Experiments find that W (per mole of O atoms, from temperature dependence of adsorption time, for O, 2362 to 2548 K) has a heat of adsorption of 147 kcal/mol.

Experiments find that Pd (Fm-3m, (111) face, fcc, for O) has a heat of adsorption of 87 kcal/mol.

Experiment gives Ni ((110) face, low coverage, for H2, 282 K) a heat of adsorption of 20.3 kcal/mol.

Experiments find that Ag ((110) face, bond energy relative to gaseous O atom, for O) has a heat of adsorption of 76 kcal/mol.

Experiments find that Si (film, for O2, 298 K) has a heat of adsorption of 218 kcal/mol.

Experiment gives Rh (film, initial heat, evaporated film, for H2) a heat of adsorption of 28 kcal/mol.

Experiment gives Fe ((110) face, for N2) a heat of adsorption of 49 kcal/mol.

Experiments find that Ag ((111) face, isosteric, low-coverage limit, measured over 77-123 K, for CO) has a heat of adsorption of 6.4 kcal/mol.

Experiment gives Fe (film, initial heat, evaporated film, for H2) a heat of adsorption of 32 kcal/mol.

Experiments find that Au (bulk gold, zero coverage limit, for CO) has a heat of adsorption of 10.9 kcal/mol.

Experiments find that C (powder, graphite, graphitized carbon black Sterling MTG, isosteric, zero coverage, for C6H6) has a heat of adsorption of 9.4 kcal/mol.

Experiment gives Ni (film, (110) face, at coverage 0.5, oriented evaporated film, for Kr, 76.8 to 90.2 K) a heat of adsorption of 3.57 kcal/mol.

Experiment gives Ni ((100) face, zero-coverage limit, most tightly bound state, for CO) a heat of adsorption of 30 kcal/mol.

Experiments find that Cu2O (initial rapid chemisorption, for C2H4) has a heat of adsorption of 20 kcal/mol.

Experiment gives Ni (chemisorption, for N2) a heat of adsorption of 10 kcal/mol.

Experiments find that Fe (film, evaporated film, initial heat at zero coverage, for H2, 298 K) has a heat of adsorption of 36 kcal/mol.

Experiment gives Co (film, initial value, falls with coverage, for O2, 298 K) a heat of adsorption of 100 kcal/mol.

Experiments find that NiO (initial heat, slow chemisorption, for N2O) has a heat of adsorption of 46 kcal/mol.

Experiments find that CsCl (Pm-3m, CsCl type, van der Waals (physical) adsorption, for Ar) has a heat of adsorption of 3.6 kcal/mol.

Experiments find that Cu (catalyst, initial heat, probably non-selective adsorption, for O2, 273 to 293 K) has a heat of adsorption of 90 kcal/mol.

Experiment gives Pt ((110) face, most strongly bound state, for CO, 333 K) a heat of adsorption of 31.4 kcal/mol.

Experiments find that Mo (for O) has a heat of adsorption of 86 kcal/mol.

Experiments find that Pd ((111) face, binding energy of adsorbate to surface, for CO) has a heat of adsorption of 34 kcal/mol.

Experiments find that BN (powder, hexagonal, differential heat, coverage 0.1, for N2, 84 K) has a heat of adsorption of 2.29 kcal/mol.

Experiment gives W ((111) face, desorption activation energy at zero coverage, tightly bound atomic state, for N2) a heat of adsorption of 75 kcal/mol.

Experiments find that W (for N2) has a heat of adsorption of 106 kcal/mol.

Experiment gives CoO (slow chemisorption, probably dissociative, for N2O) a heat of adsorption of 50 kcal/mol.

Experiment gives W (per H atom, polycrystalline filament, for H, 1500 K) a heat of adsorption of 72 kcal/mol.

Experiments find that Pd ((100) face, zero coverage, for CO, 77 K) has a heat of adsorption of 35.7 kcal/mol.

Experiment gives W (for Xe) a heat of adsorption of 10 kcal/mol.

Experiment gives Pt ((211) face, initial heat at zero coverage, for CO) a heat of adsorption of 35.2 kcal/mol.

Experiment gives Fe (film, initial value at low coverage, for H2, 296 K) a heat of adsorption of 32 kcal/mol.